Values from experiment

formula	unit cell (experimental)
PuMn2 (Fd-3m, Cu2Mg type, Mn-rich)	a = 7.26 Å
PrRu4P12 (Im-3, filled skutterudite)	a = 8.042 Å